Measured properties

composition & method & unit cell \\
\hline
Cr2Zr (P63/mmc, MgZn2 type (C14), low-temperature phase) & experiment & a = 5.102 Å, c = 8.23 Å \\
Rh10Ga17 (tP108 chimney-ladder) & experiment & a = 5.813 Å, c = 47.46 Å \\